Values from experiment

| formula | unit cell, experimental |
|---|---|
| Fe3(PO4)2(H2O) (P2_1/a setting) | a = 9.43 Å, b = 10.07 Å, c = 8.04 Å |
| Pb2Sm8(SiO4)6O2 (P63/m, apatite) | a = 9.58 Å, c = 7.06 Å |
| Pb2(TeO3)(SO4) (adanite, monoclinic) | c = 9.35 Å |
| CrB (orthorhombic) | c = 2.93 Å |